For LaOs4Sb12, the band gap is zero.

For CeOs2, the band gap is zero.